Laboratory data

composition, source, Knoop hardness [kgf/mm²]
"SiC (F-43m, (100) face, cubic (β), 100 g load, indenter perpendicular to edge, polished face)", experimental, 2852
PuC0.8 (cubic), experimental, 900
Al2SiO4F2 (topaz), experimental, 1340
VB2 (hexagonal), experimental, 2800